[measured] Zn3N2: formation enthalpy = -6.9 kcal/mol
[measured] KNO3 (Pnma, niter): formation enthalpy = -118.1 kcal/mol
[measured] CaSO4 (soluble, α): formation enthalpy = -340.27 kcal/mol
[measured] Mn2Al3 (298 K): formation enthalpy = -15.3 kcal/mol
[measured] AlCl3: formation enthalpy = -160.98 kcal/mol
[measured] H2SeO3 (298 K): formation enthalpy = -126.5 kcal/mol
[measured] MoN: formation enthalpy = -17 kcal/mol
[measured] CaS (291 K): formation enthalpy = -113.4 kcal/mol